Laboratory data

[measured] Mo (Im-3m, bcc, 298 to 773 K): linear thermal expansion coefficient = 5.9 10⁻⁶/K
[measured] GdB6 (Pm-3m, 298 K): linear thermal expansion coefficient = 5.88 10⁻⁶/K